Experimental results

composition & method & thermal conductivity [W/(m K)] \\
\hline
Bi2Se3 (bulk, 300 K) & experiment & 4 \\
Au (film, electrodeposited) & experiment & 297 \\
BaSnO3 (Pm-3m, ceramic, cubic perovskite, 298 K) & experiment & 9.7 \\
Al2O3 (R-3c, ceramic, α (corundum), 99.9% pure, 293 K) & experiment & 39.7 \\
Al (99.75% pure, 83 K) & experiment & 255 \\
Fe (573 K) & experiment & 51 \\
AgCl (cubic, 250 K) & experiment & 1.25 \\
Cu4GeSnSe6 (B3) & experiment & 3.56 \\
Be (99.5% pure, 373 K) & experiment & 190.73 \\
Fe0.923Si0.077 (approximate, composition from weight percent, 973 K) & experiment & 26 \\
SrCl2 (ceramic, hot-pressed, impure, corrected for 3 vol% TiO2 opacifier, 200 K) & experiment & 3.37 \\
MgO (Fm-3m, periclase, 422 K) & experiment & 33.7 \\
V (1800 K) & experiment & 48 \\
SiC (ceramic) & experiment & 105 \\
Cu1.97S (lattice part, approximate, melt-grown sample, 1000 K) & experiment & 0.6 \\
Ru (polycrystal, 273 K) & experiment & 119 \\
SiO2 (α-quartz, along c, 273 K) & experiment & 11.6 \\
BeO (ceramic, over 99% purity, 99% dense, 298 K) & experiment & 310 \\
W2C (298 K) & experiment & 29.33 \\
KI (Fm-3m, rocksalt, 87 K) & experiment & 12 \\
SiC (ceramic, pressure sintered) & experiment & 91.96 \\
BeO (ceramic, approximate typical value, dense, fine-grained, 298 K) & experiment & 300 \\
NaF (crystal 607167J, 11 K) & experiment & 8573 \\
NbBe12 (polycrystal, 1700 K) & experiment & 32.2 \\
As (300 K) & experiment & 50 \\
BaTiO3 (ceramic, 3.4% porosity, 1200 K) & experiment & 1.37 \\
NaAlSi2O6 (jadeite) & experiment & 6.661 \\
Pb0.995Ga0.005Te (lattice part, electronic part subtracted, 298 K) & experiment & 1.88 \\
Pt (673 K) & experiment & 72.33 \\
SrF2 (Fm-3m, 250 K) & experiment & 11 \\
Cr (600 K) & experiment & 80.7 \\
Ni (1073 K) & experiment & 73.3 \\